Laboratory data

Task: give the experimental result for CaSiO3 (P1, β, wollastonite-1A, 298.15 K).
Answer: formation enthalpy -1630 kJ/mol

Q: What formation enthalpy has been measured for CaTiSiO5 (sphene, 298.15 K)?
A: -2600 kJ/mol.

Q: What formation enthalpy has been measured for PbSO4 (Pnma, BaSO4 type, 298 K)?
A: -918 kJ/mol.

Q: What formation enthalpy has been measured for PbS (galena, 298 K)?
A: -100 kJ/mol.

Q: What formation enthalpy has been measured for Mg5Al2Si3O10(OH)8 (14Å-clinochlore, 298 K)?
A: -8860 kJ/mol.

Q: What formation enthalpy has been measured for B4C (rhombohedral, 298 K)?
A: -72 kJ/mol.

Task: give the experimental result for ZrI3 (hexagonal).
Answer: formation enthalpy -431 kJ/mol

Q: What formation enthalpy has been measured for KOH (298 K)?
A: -427 kJ/mol.

Task: give the experimental result for Ca2Al2SiO7(H2O)8 (298 K).
Answer: formation enthalpy -6360 kJ/mol

Q: What formation enthalpy has been measured for LiNbO3 (hexagonal, 298 K)?
A: -1370 kJ/mol.

Task: give the experimental result for MnAs (298.15 K).
Answer: formation enthalpy -59 kJ/mol

Task: give the experimental result for BeCl2 (alpha, 298 K).
Answer: formation enthalpy -490 kJ/mol

Task: give the experimental result for UO3 (orthorhombic).
Answer: formation enthalpy -1260 kJ/mol

Task: give the experimental result for MnSiO3 (rhodonite, 298 K).
Answer: formation enthalpy -1320 kJ/mol

Q: What formation enthalpy has been measured for Mg48Si34O85(OH)62 (antigorite, natural sample B, slight iron content, 298 K)?
A: -70900 kJ/mol.

Task: give the experimental result for TiP (relative to red phosphorus, 298 K).
Answer: formation enthalpy -283 kJ/mol

Task: give the experimental result for Ca3Al2O6 (298 K).
Answer: formation enthalpy -3600 kJ/mol

Q: What formation enthalpy has been measured for Co3As2?
A: -114 kJ/mol.

Task: give the experimental result for BaMoO3.
Answer: formation enthalpy -1230 kJ/mol

Q: What formation enthalpy has been measured for Mg3N2 (298 K)?
A: -461 kJ/mol.

Task: give the experimental result for (NH4)2S2O8 (P21/c, 298 K).
Answer: formation enthalpy -1640 kJ/mol

Q: What formation enthalpy has been measured for PuC0.84 (298 K)?
A: -45 kJ/mol.

Task: give the experimental result for Fe3O4 (magnetite, internally consistent dataset, optimised value, 298 K).
Answer: formation enthalpy -1120 kJ/mol

Q: What formation enthalpy has been measured for Li2SO4 (II)?
A: -1430 kJ/mol.

Task: give the experimental result for NiAl (298 K).
Answer: formation enthalpy -118 kJ/mol

Task: give the experimental result for TiP (hexagonal, 298 K).
Answer: formation enthalpy -283 kJ/mol

Task: give the experimental result for MnP (relative to white phosphorus, 298 K).
Answer: formation enthalpy -96 kJ/mol

Task: give the experimental result for GaAs (298 K).
Answer: formation enthalpy -82 kJ/mol

Task: give the experimental result for NiO (298.15 K).
Answer: formation enthalpy -240 kJ/mol

Q: What formation enthalpy has been measured for P4O10 (amorphous, relative to white phosphorus, 298.15 K)?
A: -3040 kJ/mol.

Q: What formation enthalpy has been measured for Ni0.9Al0.1 (298 K)?
A: -15 kJ/mol.

Q: What formation enthalpy has been measured for Mg(OH)2?
A: -908 kJ/mol.